Laboratory data

- HfCr2 (P63/mmc, C36 (MgNi2 type)): unit cell (lab-measured) a = 5.057 Å, c = 16.358 Å